When La0.7Sr0.3Mn0.8Ti0.2O3 is measured, the Curie temperature is 132 K. Researchers measured Ca2CrReO6 (P21/c, double perovskite, 86.3% B-site order) and found that its Curie temperature is 360 K. When Ho1.2Mo6S8 (Chevrel phase, re-entrant, superconductivity lost below this) is measured, the Curie temperature is 0.65 K. When Cr2Si2Te6 is measured, the Curie temperature is 32 K. When Gd (hcp) is measured, the Curie temperature is 292.7 K. Researchers measured Mn1.1Fe0.9P0.76Ge0.24 (polycrystal, melt-spun ribbon) and found that its Curie temperature is 317 K. When Er2Fe17N2.7 (P63/mmc, Th2Ni17 type) is measured, the Curie temperature is 697 K. When Mg1.5FeTi0.5O4 (Fd-3m, polycrystal, spinel, quenched from 1200 C) is measured, the Curie temperature is 275 K. Researchers measured Gd2Mo2O7 (Fd-3m, pyrochlore, Mo sublattice ordering, 160Gd-substituted sample) and found that its Curie temperature is 83 K. Researchers measured GdFe6Al6 (I4/mmm, ThMn12 type) and found that its Curie temperature is 345 K. When ErAu4 (approximate) is measured, the Curie temperature is 5 K. When Mn2Mo(CN)7(H2O)9.7 (P21/c, β) is measured, the Curie temperature is 51 K.